Values from experiment

compound	defect level above the valence band (experimental) [eV]
Ge (acceptor, ionisation energy, for Ga)	0.0108
Ge (charge transition (-/0), approximate, tentative, for vacancy)	0.2
CdTe (deep hole trap Cs1 specific to Cs doping, not the shallow acceptor; emission activation energy, p-type, for Cs)	0.64
Ge (acceptor, first of three levels, for Pt)	0.04
Si (interstitial C, donor (+/0), for C)	0.27
Si (acceptor, for Ni)	0.76
GaN (P63mc, wurtzite, deep acceptor, N site, for C)	0.89
Si (Cu-related hole trap, for Cu)	0.53